Values from experiment

## TiAs (B_i)
Lab-measured results
unit cell: a = 3.64 Å, c = 12.05 Å

## CuFe2F8(H2O)2
Lab-measured results
unit cell: a = 7.54 Å, b = 7.5 Å, c = 13.03 Å

## Zr4Fe2N (Fd-3m, eta (filled Ti2Ni type))
Lab-measured results
unit cell: a = 12.2 Å

## TmAs (Fm-3m, NaCl structure)
Lab-measured results
unit cell: a = 5.72 Å